Values from experiment

## HBr (solid)
Lab-measured results
ferroelectric Curie temperature: 89.7 K

## NH4HSO4 (upper Curie point; ferroelectric only down to 154 K)
Lab-measured results
ferroelectric Curie temperature: 270 K